Laboratory data

Experiments find that Na2Al2Si3O10(H2O)2 (natrolite, for H2O) has an activation energy of diffusion of 15 kcal/mol.
Experiments find that Mo (for Na, 1073 to 1373 K) has an activation energy of diffusion of 21.25 kcal/mol.